Measured properties

## Cu (polycrystal, drawn, 98.82% Cu)
Measured results
Young's modulus: 122.08 GPa

## Li (cubic, 298 K)
Measured results
Young's modulus: 9.21 GPa

## Al2O3
Measured results
Young's modulus: 344 GPa

## CsPbBr3
Measured results
Young's modulus: 15.8 GPa

## Ti (α (hcp))
Measured results
Young's modulus: 108 GPa

## Fe82B18 (amorphous, zero magnetic field, stress relieved at 620 K, 298 K)
Measured results
Young's modulus: 125 GPa

## Si3N4 (amorphous, film)
Measured results
Young's modulus: 270 GPa

## Bi2Sr2Ca2Cu3O10 (ceramic, Bi2223, rods, extrapolated to zero porosity)
Measured results
Young's modulus: 127 GPa

## MgO (along [111], 293 K)
Measured results
Young's modulus: 345.8 GPa

## Ti
Measured results
Young's modulus: 102.7 GPa

## Nb (annealed, 293 K)
Measured results
Young's modulus: 103 GPa

## KGd(WO4)2 (monoclinic, along c)
Measured results
Young's modulus: 92.4 GPa

## C (Fd-3m, diamond)
Measured results
Young's modulus: 1030 GPa

## Cu (commercially pure, C11000, 73 K)
Measured results
Young's modulus: 117 GPa

## Pd (fcc, along [100])
Measured results
Young's modulus: 65 GPa

## Ni (polycrystal, 298 K)
Measured results
Young's modulus: 193.19 GPa